Experimental results

[experimental] AlCl3 (at 589 nm, hexagonal): refractive index = 1.56
[experimental] MgO (visible spectrum): refractive index = 1.736
[experimental] LiNH4SO4 (at 589 nm, only one index listed): refractive index = 1.437
[experimental] Na3Al16(SO4)2(PO4)10(OH)17(H2O)20 (at 589 nm, peisleyite, average index): refractive index = 1.51